As measured, LaNbO4 (ceramic, microwave dielectric ceramic) is found to have a static permittivity of 19.3.
As measured, GaP (75.7 K) is found to have a static permittivity of 10.86.
LiNbO3 (128° Y-cut X-propagation SAW substrate) was studied experimentally, and its static permittivity equals 35.
ZnO (hexagonal, along c) was studied experimentally, and its static permittivity equals 8.8.
As measured, SiO2 (at 30 MHz, 290 to 295 K) is found to have a static permittivity of 4.34.
As measured, Ba0.92Pb0.08TiO3 (ceramic) is found to have a static permittivity of 700.
Mg1.92Cu0.08SiO4 (ceramic, forsterite, at microwave frequency) was studied experimentally, and its static permittivity equals 6.35.
BaTiO3 (along [100]) was studied experimentally, and its static permittivity equals 4000.
As measured, BiI3 (rhombohedral, in the basal plane) is found to have a static permittivity of 54.
La2Be2O5 was studied experimentally, and its static permittivity equals 25.
Ca0.6Nd0.4Ti0.6Al0.4O3 (ceramic, at microwave frequency) was studied experimentally, and its static permittivity equals 37.
As measured, GdW0.5Ti1.5O6 (ceramic, at microwave frequency) is found to have a static permittivity of 37.9.
As measured, KCl (298 K) is found to have a static permittivity of 4.81.
PbZr0.5Ti0.5O3 (film, tetragonal perovskite, at 1 kHz, polycrystalline (111)-preferred film) was studied experimentally, and its static permittivity equals 635.
Ca5Nb2Ti0.4Hf0.6O12 (ceramic, at microwave frequency (about 4 GHz)) was studied experimentally, and its static permittivity equals 32.
As measured, Ba0.85Sr0.15(Y0.5Ta0.5)O3 (ceramic, microwave frequency) is found to have a static permittivity of 31.